Reported measurements

SiC (ceramic, sintered) was studied experimentally, and its thermal conductivity equals 84 W/(m K).
Bi (298 K) was studied experimentally, and its thermal conductivity equals 7.4 W/(m K).
BAs (ambient pressure, lower-conductivity sample of two) was studied experimentally, and its thermal conductivity equals 350 W/(m K).
As measured, B4C (hexagonal) is found to have a thermal conductivity of 37 W/(m K).
Bi2Se3 (polycrystal, n-type, fiber core, 298 K) was studied experimentally, and its thermal conductivity equals 1.25 W/(m K).
As measured, Mo (373 K) is found to have a thermal conductivity of 146.4 W/(m K).
C (monolayer, graphene, suspended single layer, approximate, in the basal plane, 325 K) was studied experimentally, and its thermal conductivity equals 1800 W/(m K).
Gd2SiO5 (P21/c, monoclinic, undoped, 303 K) was studied experimentally, and its thermal conductivity equals 4.5 W/(m K).
Al2O3 (amorphous, film, approximate, sputtered film 0.5-2 um thick, through-thickness, 298 K) was studied experimentally, and its thermal conductivity equals 1 W/(m K).
As measured, Al2O3 (773 K) is found to have a thermal conductivity of 10 W/(m K).
As measured, SiO2 (quartz, along c, 255.4 K) is found to have a thermal conductivity of 14.4 W/(m K).
As measured, C (Fd-3m, diamond, 250 K) is found to have a thermal conductivity of 2800 W/(m K).
As measured, Ag (99.9% pure, 173 K) is found to have a thermal conductivity of 418.9 W/(m K).
Nb (673 K) was studied experimentally, and its thermal conductivity equals 60.7 W/(m K).
As measured, Pb (173 K) is found to have a thermal conductivity of 36.867 W/(m K).
Al2O3 (artificial alumina, 99.98% pure, 298 K) was studied experimentally, and its thermal conductivity equals 32.2 W/(m K).